compound & method & density [kg/m³] \\
\hline
Gd2Fe14B (tetragonal R2Fe14B) & experiment & 7850 \\
TiO2 (Pbca, brookite) & experiment & 4130 \\
TiO2 (orthorhombic, 293 K) & experiment & 4170 \\
NiAl & experiment & 5850 \\
Cr (150 K) & experiment & 7140 \\
TlNO3 (294 K) & experiment & 5556 \\
Al2O3 (amorphous) & experiment & 3050 \\
MnTiO3 (R-3, pyrophanite) & experiment & 4550 \\
Al2O3 (alumina) & experiment & 3975 \\
Cu3(OH)2(CO3)2 (P21/c, azurite) & experiment & 3773 \\
C (diamond, 293 K) & experiment & 3513 \\
TeBr4 (288 K) & experiment & 4310 \\